Measured properties

compound	thermal conductivity (experimental) [W/(cm K)]
C (Fd-3m, film, diamond, microcrystalline film, 2 um grains, 3.4 um thick, 298 K)	5.5
Al2O3 (R-3c, corundum, along 60 degrees to c, 1508.2 K)	0.085
U0.823Mo0.177 (1063 K)	0.39
Fe (1000 K)	0.33
CoSi2 (polycrystal, 353 K)	0.72
Cu (hard-drawn high-conductivity copper)	3.8
Y (P63/mmc, hcp)	0.14
UN (approximate value, temperature only roughly 1000 K, 1000 K)	0.23